Values from experiment

- Tl (P63/mmc, hcp, for Tl, in the basal plane): activation energy of diffusion (measured) 23 kcal/mol
- U (β, tetragonal, for U, 973 to 1028 K): activation energy of diffusion (measured) 42 kcal/mol
- Na2Si4O9 (amorphous, glass, self-diffusion, for Na, 543 to 713 K): activation energy of diffusion (measured) 19 kcal/mol
- Au0.5Zn0.5 (β′ (ordered), for Au, 701 to 923 K): activation energy of diffusion (measured) 33 kcal/mol
- Fe0.8Ni0.2 (γ, chemical interdiffusion, for Ni, 1273 to 1563 K): activation energy of diffusion (measured) 76 kcal/mol
- Fe0.5Pd0.5 (chemical interdiffusion, for Fe, 1373 to 1523 K): activation energy of diffusion (measured) 56 kcal/mol
- Ni0.9Au0.1 (for Ni, 1272 to 1330 K): activation energy of diffusion (measured) 51 kcal/mol
- Fe (Im-3m, bcc, for N): activation energy of diffusion (measured) 18 kcal/mol
- Fe (α, for N): activation energy of diffusion (measured) 18 kcal/mol
- W (for P, 2153 to 2453 K): activation energy of diffusion (measured) 122 kcal/mol
- Fe0.82V0.18 (polycrystal, paramagnetic, for Fe, 1153 to 1473 K): activation energy of diffusion (measured) 62 kcal/mol
- Hf (α, for Hf, in the basal plane, 1493 to 1883 K): activation energy of diffusion (measured) 83 kcal/mol
- Na (polycrystal, for K, 273 to 364 K): activation energy of diffusion (measured) 8.4 kcal/mol
- Cu (infinite dilution, for Zn): activation energy of diffusion (measured) 46 kcal/mol
- Nb0.15Zr0.85 (polycrystal, for Nb, 1473 to 1773 K): activation energy of diffusion (measured) 58 kcal/mol
- Ni0.801Cr0.199 (for Ni, 1313 to 1548 K): activation energy of diffusion (measured) 68 kcal/mol
- Fe (polycrystal, α, for Cu): activation energy of diffusion (measured) 57 kcal/mol
- Be (for Ag, in the basal plane, 929 to 1170 K): activation energy of diffusion (measured) 46 kcal/mol
- SiO2 (amorphous, hydrogen gas diffusion, for H, 1073 to 1323 K): activation energy of diffusion (measured) 16 kcal/mol
- Pr (P63/mmc, polycrystal, dhcp, for Cu, 926 to 1059 K): activation energy of diffusion (measured) 18 kcal/mol
- Sn (for Sn): activation energy of diffusion (measured) 23 kcal/mol
- Mg0.528Ag0.472 (for Ag, 773 to 973 K): activation energy of diffusion (measured) 37 kcal/mol
- Fe2O3 (for Fe, 1173 to 1573 K): activation energy of diffusion (measured) 112 kcal/mol
- Fe (Fm-3m, polycrystal, γ, for Hf, 1348 to 1613 K): activation energy of diffusion (measured) 113 kcal/mol
- GaAs (F-43m, zinc blende, for Zn, 933 to 1253 K): activation energy of diffusion (measured) 56 kcal/mol
- Au (initial alloy 9.0 at% Ag, for Ag, 1123 to 1273 K): activation energy of diffusion (measured) 38 kcal/mol
- Pd (infinite H dilution, for H, 273 to 373 K): activation energy of diffusion (measured) 5.5 kcal/mol
- Al (polycrystal, for Ag, 723 to 905 K): activation energy of diffusion (measured) 28 kcal/mol
- W (for Re, 2373 to 2673 K): activation energy of diffusion (measured) 141 kcal/mol
- ThO2 (Fm-3m, ceramic, fluorite, lattice diffusion, >98% dense, for U): activation energy of diffusion (measured) 76 kcal/mol
- Si (for Si, 1373 to 1573 K): activation energy of diffusion (measured) 118 kcal/mol
- Al (for Zn, 630 to 926 K): activation energy of diffusion (measured) 29 kcal/mol